- YbC6 (graphite intercalation compound): superconducting temperature (lab-measured) 6.5 K
- NdO0.9F0.1FeAs: superconducting temperature (lab-measured) 43 K
- Tl2Ba2Ca2Cu3O10 (Tl-2223, self-flux grown, nominal oxygen content): superconducting temperature (lab-measured) 112 K
- Nb54V10Ti21Mo9Re6 (bcc): superconducting temperature (lab-measured) 3.8 K
- K3C60 (fulleride): superconducting temperature (lab-measured) 20 K
- TaN (ϵ): superconducting temperature (lab-measured) 1.8 K
- Bi2Sr2Ca2Cu3O10 (2-2-2-3, approximate, oxygen content nominal, not single-phase): superconducting temperature (lab-measured) 110 K
- LaRu4P12 (filled skutterudite, onset, HPHT-synthesised): superconducting temperature (lab-measured) 7 K